Values from experiment

compound & method & microindentation hardness [GPa] \\
\hline
W2C (hexagonal) & experiment & 30 \\
Fe2B (film, Hμ30 load, boronized diffusion layer on C45 steel) & experiment & 15.6 \\
Ta (polycrystal, Berkovich indenter, 2 N load) & experiment & 1.35 \\
ZnGeAs2 (I-42d, chalcopyrite) & experiment & 6.8 \\
CdTe (ceramic, cold-compacted from nanopowder, about 97% dense) & experiment & 1.5 \\
Al4SiO8 (Pbam, (010) face, mullite, approximate, 1673 K) & experiment & 8 \\
Al6Si2O13 (ceramic, mullite) & experiment & 8 \\
Si3N4 (β, prismatic plane, 50 g load) & experiment & 22 \\
CdS & experiment & 1.2 \\
SiC (F-43m, 3C, 300 K) & experiment & 29 \\
CrSi & experiment & 10.05 \\
CoWB & experiment & 45 \\
Ge & experiment & 7.8 \\
HfC & experiment & 27 \\
Hf0.2Mo0.2Ta0.2Nb0.2Ti0.2B2 (ceramic, load 1.96 N, 92.2% dense) & experiment & 22.5 \\
Al8FeMg3Si6 (P-62m, π, hexagonal, 1-h indentation dwell, 573 K) & experiment & 3.76 \\